Experimental results

[measured] Na2SO4(H2O)10 (P21/c, incongruent, melts in its own crystal water): melting point = 32.38 °C
[measured] Bi12SiO20 (I23, approximate): melting point = 900 °C
[measured] Nb3B2 (tetragonal): melting point = 2080 °C
[measured] UO2 (Fm-3m, CaF2 type): melting point = 2820 °C
[measured] Na3TiCl6: melting point = 553 °C
[measured] Cr2Zr: melting point = 1677 °C
[measured] Al6Si2O13 (ceramic, mullite, commercial solid-state-reacted, coarse-grained): melting point = 1830 °C
[measured] Zn (approximate): melting point = 418 °C
[measured] MgGa2O4 (spinel): melting point = 1950 °C
[measured] H2Te: melting point = -48.9 °C
[measured] TiN (approximate): melting point = 3000 °C
[measured] InP (under 27.5 bar group V vapour pressure): melting point = 1062 °C
[measured] Si(OCN)4 (cyanate): melting point = 34.5 °C
[measured] ZrO2: melting point = 2667 °C
[measured] InF3 (R-3c, hexagonal): melting point = 1170 °C
[measured] FeTi2O5: melting point = 1450 °C
[measured] TaCo2 (Fd-3m, MgCu2 type (C15), incipient melting): melting point = 1610 °C
[measured] CaCl2(H2O)6: melting point = 29.2 °C
[measured] NaBeF3: melting point = 372 °C
[measured] CrSi2 (P6222, C40): melting point = 1477 °C
[measured] Mn3In (gamma-brass, incongruent, peritectic): melting point = 910 °C
[measured] PO(NCO)3: melting point = 5 °C
[measured] CaO (approximate): melting point = 2910 °C
[measured] ThSi2: melting point = 1850 °C
[measured] MgGeO3: melting point = 1699 °C
[measured] H2S: melting point = -85.7 °C
[measured] SiO2 (cristobalite (high, isometric)): melting point = 1713 °C
[measured] LiB3O5 (approximate): melting point = 834 °C
[measured] ZnTe (congruent, maximum melting point): melting point = 1300 °C
[measured] Fe3Si (Fm-3m, DO3, approximate): melting point = 1250 °C
[measured] TlBr (Pm-3m, CsCl type): melting point = 456 °C
[measured] PbWO4 (stolzite): melting point = 1130 °C